Laboratory data

According to lab measurements, GaAs (donor, As site, for Se) has a defect level below the conduction band of 5.8 meV.
According to lab measurements, Ga2O3 (film, 9.6e+15 carriers per cm³, β, donor, thermal activation energy, falls with doping, for Si) has a defect level below the conduction band of 46 meV.
According to lab measurements, Si (donor, neutral, ground state 1s(A1), isolated tetrahedral site, for Sb, 10 K) has a defect level below the conduction band of 43 meV.
According to lab measurements, GaAs (for Ge) has a defect level below the conduction band of 6.1 meV.